| compound | unit cell, measured |
|---|---|
| C3N4 (polycrystal, α, film on Si) | a = 6.37 Å, c = 4.65 Å |
| Gd13Zn58 (Gd13Zn58 type (hP142)) | a = 14.35 Å, c = 14.21 Å |
| Na0.32Rb3.68Cu8Ge3S12(H2O)2 (cubic) | a = 17.735 Å |
| HgBa2Ca5Cu6O14 (tetragonal, oxygen content 14+delta) | a = 3.852 Å, c = 25.26 Å |
| CeHg (Pm-3m, CsCl type, 298 K) | a = 3.815 Å |
| Ni0.48Zn0.14Fe2.37O4 (Fd-3m, spinel) | a = 8.36 Å |
| NaMg2Al3Si2O10(OH)2 (preiswerkite-1M) | a = 5.227 Å, b = 9.049 Å, c = 9.804 Å |
| FeSe0.85 (P4/nmm, tetragonal, weak hexagonal impurity phase present) | a = 3.777 Å, c = 5.529 Å |
| La(UO2)2(VO4)(V2O7) | a = 6.947 Å, b = 7.093 Å, c = 25.746 Å |
| (La0.91Eu0.09)2O2SO4 (powder, monoclinic) | a = 14.224 Å, b = 4.252 Å, c = 8.32 Å |
| K2Ca(CO3)2 (R-3m, bütschliite) | a = 5.38 Å, c = 18.12 Å |
| Hg6Cl3O(OH) (Ia-3d, eglestonite) | a = 16.036 Å |
| Tl4GeS4 (monoclinic) | a = 12.44 Å |
| La0.667Sr0.333MnO3 (perovskite, pseudocubic cell) | a = 3.87 Å |
| ThBi2 (P4/nmm, Fe2As type) | c = 9.3 Å |
| NbSi2 (hexagonal) | a = 4.796 Å |
| Na0.81WO3 (cubic) | a = 3.851 Å |
| Al6Si2O13 (mullite) | b = 7.69 Å, c = 2.89 Å |
| CaPb3 (Pm-3m, Cu3Au type, at 75.2 at.% Pb) | a = 4.901 Å |
| Zn2In2S5 (hexagonal, polytype IIIb) | c = 46.27 Å |
| Co2VSi (Heusler) | a = 5.657 Å |
| Ti0.5NbMoTaW | a = 3.234 Å |
| Mn1.65Fe0.9Co0.45O4 (spinel, solid solution at the cubic-tetragonal composition boundary, 298 K) | a = 8.47 Å |
| Ca3(P3O9)2(H2O)10 | a = 9.332 Å, b = 18.13 Å, c = 7.841 Å |
| Ca(N3)2 | a = 11.32 Å, b = 11.07 Å, c = 5.95 Å |
| K2UO4 (I4/mmm, K2NiF4 type) | a = 4.34 Å, c = 13.1 Å |
| NpOS (tetragonal) | a = 3.817 Å, c = 6.641 Å |
| Cu3As (β-domeykite, hexagonal) | c = 7.25 Å |
| MgNaK2Ca2Al9Si27O72(H2O)18 (P63/mmc, erionite) | a = 13.252 Å, c = 14.81 Å |
| Se (hexagonal) | a = 4.364 Å, c = 4.965 Å |
| ErNiB4 (YCrB4 type, 298 K) | c = 3.435 Å |
| Mg2Gd8(SiO4)6O2 (P63/m, apatite) | a = 9.33 Å, c = 6.75 Å |